HgNa3 by measurement -> formation enthalpy -46.9 kJ/mol
InN by measurement -> formation enthalpy -17 kJ/mol
ZnTe (cubic) by measurement -> formation enthalpy -120 kJ/mol
FeS (troilite, 298.15 K) by measurement -> formation enthalpy -101 kJ/mol
CaSO4(H2O)0.5 (α, 298 K) by measurement -> formation enthalpy -1576.7 kJ/mol
MgO by measurement -> formation enthalpy -627 kJ/mol
FeS2 (Pa-3, pyrite, 298 K) by measurement -> formation enthalpy -178 kJ/mol
YBa2Cu3O6.93 (298 K) by measurement -> formation enthalpy -2713 kJ/mol
ZnS (298 K) by measurement -> formation enthalpy -203.48 kJ/mol
U(SO4)2(H2O)4 (298.15 K) by measurement -> formation enthalpy -3483.2 kJ/mol
Ga2O3 (298 K) by measurement -> formation enthalpy -1083.3 kJ/mol
(NH4)2O(Al2O3)3(SO3)4(H2O)6 by measurement -> formation enthalpy -10078 kJ/mol
NaCl (298.15 K) by measurement -> formation enthalpy -411.15 kJ/mol
IrS2 by measurement -> formation enthalpy -125.5 kJ/mol
Nb2C (298 K) by measurement -> formation enthalpy -185.8 kJ/mol
MnF3 (C2/c, 298 K) by measurement -> formation enthalpy -1071.1 kJ/mol
Al2O3 (α (corundum), 298 K) by measurement -> formation enthalpy -1669.8 kJ/mol
CaI2 (trigonal) by measurement -> formation enthalpy -538 kJ/mol
MgSiO3 (perovskite, 298.15 K) by measurement -> formation enthalpy -1445.1 kJ/mol
CdTe (293 K) by measurement -> formation enthalpy -102 kJ/mol
BeS (298 K) by measurement -> formation enthalpy -234 kJ/mol
Mg2SiO4 (Pnma, forsterite, assessed for consistency with phase equilibria, 298 K) by measurement -> formation enthalpy -2174.4 kJ/mol
FeCl3(H2O)6 (298 K) by measurement -> formation enthalpy -2226 kJ/mol
InAs (ZnS type, 298 K) by measurement -> formation enthalpy -57.7 kJ/mol